[measured] CsB9O14 (β, monoclinic): monoclinic angle β = 92 °
[measured] Ca4Mg(B4O6(OH)6)(CO3)2 (borcarite): monoclinic angle β = 102.04 °
[measured] RuNb (β'' martensite, monoclinic, low-temperature phase): monoclinic angle β = 97 °
[measured] Co3(NH3)8(OH)2(NO2)2(CN)2(ClO4)3(NaClO4)(H2O)2: monoclinic angle β = 112.3 °
[measured] CaB4O7 (monoclinic): monoclinic angle β = 91.2 °
[measured] BaAl2Ge2O8 (feldspar): monoclinic angle β = 114.93 °
[measured] AlNb11O29 (monoclinic): monoclinic angle β = 113.26 °
[measured] Al13Co4 (τ4-Al13Co4, monoclinic, nanodomains intergrown with τ2 phase): monoclinic angle β = 108 °
[measured] Tb2(OH)4SO4(H2O)2 (powder): monoclinic angle β = 90.091 °
[measured] Gd3(BO3)2F3 (293 K): monoclinic angle β = 97.3 °
[measured] K3ScCl6 (powder, K3MoCl6 type, 298 K): monoclinic angle β = 109.03 °
[measured] Mn2Te3O8 (Zn2Te3O8 type, monoclinic): monoclinic angle β = 98.1 °